Measured properties

- Nd1.1Fe2Co2B4 (rare-earth sublattice subcell of composite structure, 298 K): unit cell (measured) c = 3.59 Å
- BaGe2 (orthorhombic BaSi2 type): unit cell (measured) a = 9.05 Å, b = 6.83 Å